Measured properties

CeO2 by measurement -> band gap 3.6 eV
Ag6HgSiSe6 (orthorhombic, γ-phase) by measurement -> band gap 1.0 eV
SiC (α, indirect, approximate) by measurement -> band gap 2.9 eV
LaMnAsO (P4/nmm, ZrCuSiAs type, approximate value) by measurement -> band gap 1.1 eV